## RbCl (from single-crystal elastic constants, 222 K)
Lab-measured results
bulk modulus: 16.9 GPa

## CaCO3 (R-3c, calcite, adiabatic, 298 K)
Lab-measured results
bulk modulus: 73.3 GPa

## NaI (298 K)
Lab-measured results
bulk modulus: 14 GPa

## PbS
Lab-measured results
bulk modulus: 52.8 GPa

## Fe (P63/mmc, hcp, Vinet EoS fit, extrapolated to zero pressure, 298 K)
Lab-measured results
bulk modulus: 163 GPa

## SiO2 (stishovite, isothermal)
Lab-measured results
bulk modulus: 306 GPa

## SrCl2 (Fm-3m, fluorite, adiabatic, 300 K)
Lab-measured results
bulk modulus: 37.88 GPa

## Si
Lab-measured results
bulk modulus: 97.6 GPa

## CaO (Fm-3m, halite)
Lab-measured results
bulk modulus: 111 GPa

## C (Fd-3m, diamond)
Lab-measured results
bulk modulus: 442 GPa

## Fe (293 K)
Lab-measured results
bulk modulus: 168 GPa

## Ru (hcp)
Lab-measured results
bulk modulus: 286 GPa

## PbS (Fm-3m, galena, from single-crystal elastic constants, 298 K)
Lab-measured results
bulk modulus: 59.3 GPa

## CaMgSi2O6 (diopside)
Lab-measured results
bulk modulus: 108 GPa

## Na (Im-3m, bcc, 298 K)
Lab-measured results
bulk modulus: 6.8 GPa

## Pb (adiabatic)
Lab-measured results
bulk modulus: 42 GPa

## HfC (Fm-3m, B1 NaCl, 298 K)
Lab-measured results
bulk modulus: 242 GPa

## CaF2 (cubic, from single-crystal elastic constants, 293 K)
Lab-measured results
bulk modulus: 83.1 GPa

## MgSiO3 (perovskite, isothermal, pressure derivative assumed 4.0)
Lab-measured results
bulk modulus: 260 GPa

## B (powder, β, fit to 97 GPa)
Lab-measured results
bulk modulus: 210 GPa

## Mo (Im-3m, bcc)
Lab-measured results
bulk modulus: 264 GPa

## MgO (Fm-3m, periclase, isothermal, 1800 K)
Lab-measured results
bulk modulus: 117 GPa

## Ti2AlN (H phase, from compression to about 50 GPa)
Lab-measured results
bulk modulus: 169 GPa

## ZnS (polycrystal, cubic, isotropic average from single-crystal data, 293 K)
Lab-measured results
bulk modulus: 78 GPa